Q: What diffusion prefactor D0 has been measured for SiO2 (amorphous, vitreous silica, for H2, 573 to 1273 K)?
A: 0.000565 cm²/s.

Task: give the experimental result for Ce (for Ce, 801 to 965 K).
Answer: diffusion prefactor D0 0.55 cm²/s